According to lab measurements, Cu2MnSn has a saturation moment per atom of 1.02 μB.
In the laboratory, Gd3Fe5O12 (Ia-3d, garnet) shows a saturation moment per atom of 0.758 μB.
According to lab measurements, CeMn2Ge2 (I4/mmm, powder, ThCr2Si2 type, at 20 kOe, 4.2 K) has a saturation moment per atom of 0.62 μB.
According to lab measurements, Co2MnSi (film, 100 nm film on V, annealed at 375 C, maximum value) has a saturation moment per atom of 1.18 μB.
In the laboratory, Zn0.1Ni0.9Fe2O4 (Fd-3m, spinel, low temperature) shows a saturation moment per atom of 0.414 μB.
According to lab measurements, Cr0.2Ni0.7Fe2.1O4 (Fd-3m, spinel, 10 K) has a saturation moment per atom of 0.3334 μB.
According to lab measurements, Pd3Co (extrapolated to 0 K and infinite field, 0 K) has a saturation moment per atom of 0.85 μB.
In the laboratory, Gd1.14Fe4B4 (spontaneous magnetization, 4.2 K) shows a saturation moment per atom of 0.88 μB.
In the laboratory, Sr1.85Pr0.15FeMoO6 (I4/m, polycrystal, tetragonal double perovskite, 100 K) shows a saturation moment per atom of 0.262 μB.
In the laboratory, Nd2Co7B3 (P6/mmm) shows a saturation moment per atom of 0.817 μB.
In the laboratory, EuO (cubic) shows a saturation moment per atom of 3.5 μB.
In the laboratory, NiMnSb (ground state) shows a saturation moment per atom of 1.4 μB.
According to lab measurements, La2Fe14B (at 9 T, 5 K) has a saturation moment per atom of 1.82 μB.
According to lab measurements, URhGe has a saturation moment per atom of 0.13 μB.
According to lab measurements, Tb0.8Gd0.2Al2 (4.2 K) has a saturation moment per atom of 2.74 μB.
According to lab measurements, Co2B (I4/mcm, Fe2B type) has a saturation moment per atom of 0.537 μB.